Experimental results

Measurements on Cd (mean coefficient up to this temperature, 333 K) yield a linear thermal expansion coefficient of 32 10⁻⁶/K.
Measurements on RbCl (Fm-3m, NaCl structure, 298 K) yield a linear thermal expansion coefficient of 38 10⁻⁶/K.
By experiment, one obtains for Cd (293 K) a linear thermal expansion coefficient of 29 10⁻⁶/K.
By experiment, one obtains for Na (300 K) a linear thermal expansion coefficient of 70 10⁻⁶/K.
By experiment, one obtains for TiB2 (hexagonal, whisker) a linear thermal expansion coefficient of 8.7 10⁻⁶/K.
Measurements on Sc (in the basal plane, 1200 K) yield a linear thermal expansion coefficient of 12 10⁻⁶/K.
Measurements on TiO0.86 (powder, cubic, quenched from 1000 C, vacancy-containing, 293 to 333 K) yield a linear thermal expansion coefficient of 9.6 10⁻⁶/K.
Measurements on UN (Fm-3m, NaCl type, nominal 20-1000 C mean, from bond distances, 293 to 1273 K) yield a linear thermal expansion coefficient of 8.6 10⁻⁶/K.
Measurements on SiC (ceramic, sintered, 273 to 1273 K) yield a linear thermal expansion coefficient of 5 10⁻⁶/K.
By experiment, one obtains for Sn a linear thermal expansion coefficient of 23 10⁻⁶/K.
Measurements on Pd3Yb (293 K) yield a linear thermal expansion coefficient of 11 10⁻⁶/K.
Measurements on CaF2 (Fm-3m, fluorite, 250 K) yield a linear thermal expansion coefficient of 19 10⁻⁶/K.